Bandgap
- Cs₄GeP₄Se₁₂: 2.0 eV
- zinc germanium diarsenide (ZnGeAs₂): 1.15 eV